Laboratory data

| formula | formation enthalpy [kJ/mol], experimental |
|---|---|
| K2S3O6 (Pnma, K5_1 type, 298 K) | -1678.2 |